{"formula": "NaAlH4 (for Al-H)", "source": "measured", "bond length [Å]": 1.61}
{"formula": "LiAlSiO4 (P6422, β-eucryptite, average, for Li-O)", "source": "measured", "bond length [Å]": 2.03}
{"formula": "V4O7 (Magnéli, insulating phase, V4-V4 sites, insulating phase, for V-V, 120 K)", "source": "measured", "bond length [Å]": 3.03}
{"formula": "Zr0.84Y0.16O1.92 (cubic, for Y-O)", "source": "measured", "bond length [Å]": 2.32}